Laboratory data

| formula | thermal conductivity [W/(m K)], measured |
|---|---|
| Ti (heat-exchanger construction material) | 16 |
| P (white, 298 K) | 0.236 |
| Cu0.676Zn0.324 (composition converted from wt%, 293 K) | 109 |
| Si0.8Ge0.2 (B-doped, 298 K) | 5 |
| Au (Fm-3m, fcc) | 312 |
| AlN (ceramic, fired in N2 with carbon, 8 um grains, reduced oxygen, 298 K) | 272 |
| Pb (commercial purity, typical) | 34.6 |
| SiO2 (quartz, in the basal plane, 194 K) | 10 |
| Cu (900 K) | 340 |
| ThO2 (typical value, 373.2 K) | 10.8 |
| Cu (173 K) | 422 |
| Mg (P63/mmc, hcp, 293 K) | 153 |
| NaCl (Fm-3m, halite) | 6.1 |
| Bi2Te3 (p-type) | 1.45 |
| C (monolayer, graphene, suspended, 1.5 um long, 0.85 um wide, in the basal plane, 1000 K) | 310 |
| SiO2 (amorphous, 773 K) | 1.92 |